For LaI₂, the energy gap is zero.

The accepted value for the energy gap of Li₂La₂Ti₃O₁₀ is 3.64 eV.